Experimental results

## (NH4)4(UO2)(CO3)3
Experimental results
monoclinic angle β: 96 °

## KPrP4O12 (α)
Experimental results
monoclinic angle β: 92 °